Laboratory data

Si (maximum, for Bi) was studied experimentally, and its solid solubility equals 8e+17 per cm³.
GaAs (film, maximum, electrically active limit, MBE-grown, for Si) was studied experimentally, and its solid solubility equals 1.3e+19 per cm³.
As measured, GaAs (maximum, approximate, for Cr) is found to have a solid solubility of 5e+16 per cm³.
Ge (maximum, equilibrium, approximate, for P) was studied experimentally, and its solid solubility equals 2e+20 per cm³.
InAs (Zn and S co-doped, Zn/S = 1:1, for Zn + S, 973 K) was studied experimentally, and its solid solubility equals 6.1e+20 per cm³.
As measured, Si (for Ga) is found to have a solid solubility of 4e+19 per cm³.
As measured, Si (maximum, for Ir, 1523 K) is found to have a solid solubility of 9e+16 per cm³.
As measured, SiC (solubility limit, for Ge) is found to have a solid solubility of 3e+20 per cm³.
LiNbO3 (surface concentration, x-cut, for Yb, 1333 K) was studied experimentally, and its solid solubility equals 2.01e+20 per cm³.
Si (maximum, for C) was studied experimentally, and its solid solubility equals 3.3e+17 per cm³.
As measured, Si (substitutional, for Pt, 1523 K) is found to have a solid solubility of 1e+17 per cm³.
SiC (maximum, doped during sublimation growth, for W) was studied experimentally, and its solid solubility equals 2.5e+17 per cm³.
Ge0.975Te (for Cu, 673 K) was studied experimentally, and its solid solubility equals 4.7e+20 per cm³.
As measured, Si (Si doped with 9e19 B per cm3, equilibrium with liquid phase, for Au, 1273 K) is found to have a solid solubility of 3.1e+16 per cm³.
As measured, Si (maximum, for Co, 1573 K) is found to have a solid solubility of 2.5e+16 per cm³.
SiC (solubility limit, for N) was studied experimentally, and its solid solubility equals 6e+20 per cm³.
As measured, Si (electrically active Pt, from fit to measured diffusion profiles extrapolated to surface, for Pt, 1123 K) is found to have a solid solubility of 1.6e+16 per cm³.
Si (for Tl, 1373 K) was studied experimentally, and its solid solubility equals 2e+17 per cm³.
CdTe (at maximum Cd pressure, for Tl, 1170 K) was studied experimentally, and its solid solubility equals 6.3e+17 per cm³.
LiNbO3 (surface concentration, z-cut, for Yb, 1203 K) was studied experimentally, and its solid solubility equals 6.96e+19 per cm³.
Si (for O, 1273 K) was studied experimentally, and its solid solubility equals 2e+17 per cm³.
Si (maximum, for Au, 1573 K) was studied experimentally, and its solid solubility equals 1e+17 per cm³.
Si (at melting point of Si, equilibrium, extrapolated to zero zone velocity, for N) was studied experimentally, and its solid solubility equals 4.5e+15 per cm³.
SiO2 (amorphous, counted as P2O5 units, for P2O5, 1473 K) was studied experimentally, and its solid solubility equals 3.9e+18 per cm³.
As measured, PbSe (maximum, excess Pb over stoichiometry, approximate temperature, for Pb, 873 K) is found to have a solid solubility of 1.4e+19 per cm³.
Ge (approximate value, for B, 873 K) was studied experimentally, and its solid solubility equals 5e+18 per cm³.
As measured, Si (maximum, interstitial oxygen, at melting point, for O, 1683 K) is found to have a solid solubility of 2e+18 per cm³.
GaAs (maximum, for Cr) was studied experimentally, and its solid solubility equals 2e+17 per cm³.
Ge (conflicting reports, for Cd) was studied experimentally, and its solid solubility equals 2e+18 per cm³.
As measured, Si (maximum, for Li) is found to have a solid solubility of 6e+19 per cm³.
Si (for Ga, 1078 K) was studied experimentally, and its solid solubility equals 1.5e+19 per cm³.
As measured, Ge (moderately dislocated (1e3 cm-2), grown under hydrogen in SiO2 crucible, for Cu, 673 K) is found to have a solid solubility of 8.2e+11 per cm³.